Researchers measured LaF3 and found that its pressure derivative of the bulk modulus is 4.5. Researchers measured Fe (α (bcc)) and found that its pressure derivative of the bulk modulus is 3.7. Researchers measured MgSiO3 (R-3, akimotoite, isothermal, NaCl pressure scale, bulk modulus fixed at 210 GPa, 298 K) and found that its pressure derivative of the bulk modulus is 5.6. Researchers measured CsAl(SO4)2(H2O)12 (adiabatic modulus, 298 K) and found that its pressure derivative of the bulk modulus is 5.97. When Al2O3 (adiabatic) is measured, the pressure derivative of the bulk modulus is 3.98. When SiO2 (quartz) is measured, the pressure derivative of the bulk modulus is 5.99. When SrSe (6-coordinated) is measured, the pressure derivative of the bulk modulus is 4.5. When CaF2 (Fm-3m, fluorite) is measured, the pressure derivative of the bulk modulus is 5.22. Researchers measured KI (Fm-3m, rock salt, isothermal, 298 K) and found that its pressure derivative of the bulk modulus is 5.14. When CoSb3 (Im-3, skutterudite) is measured, the pressure derivative of the bulk modulus is 5. Researchers measured YSb and found that its pressure derivative of the bulk modulus is 6.2. When Al (isothermal modulus, 223 K) is measured, the pressure derivative of the bulk modulus is 4.913. Researchers measured PbS (Fm-3m, galena, adiabatic modulus) and found that its pressure derivative of the bulk modulus is 6.28. When Au is measured, the pressure derivative of the bulk modulus is 6.4. When MgO (Fm-3m, periclase (rocksalt), adiabatic, 298 K) is measured, the pressure derivative of the bulk modulus is 4. Researchers measured SiO2 (quartz, 3rd-order Birch-Murnaghan fit) and found that its pressure derivative of the bulk modulus is 5.99. Researchers measured Mg1.7Fe0.22H0.16SiO4 (Fd-3m, ringwoodite (spinel structure), isothermal, hydrous, third-order Birch-Murnaghan fit, 298 K) and found that its pressure derivative of the bulk modulus is 6.2. Researchers measured Ni3V2O8 (powder, orthorhombic, kagome staircase, third-order Birch-Murnaghan fit, hydrostatic data to 7.6 GPa, 298 K) and found that its pressure derivative of the bulk modulus is 4.4. When GaSb (isothermal, 298 K) is measured, the pressure derivative of the bulk modulus is 4.78. When Fe2Si2O6 (Pbca, orthoferrosilite) is measured, the pressure derivative of the bulk modulus is 8.7. Researchers measured Mg0.058Fe0.942O (Fm-3m, powder, B1, isothermal, fitted with prior 3.8 +/- 0.3) and found that its pressure derivative of the bulk modulus is 3.79. When Fe0.853Si0.147 (α (bcc)) is measured, the pressure derivative of the bulk modulus is 4.6. When Th is measured, the pressure derivative of the bulk modulus is 4.9. Researchers measured ZrSiO4 and found that its pressure derivative of the bulk modulus is 8.2.